[measured] Nb0.8Ru0.2: Debye temperature = 330 K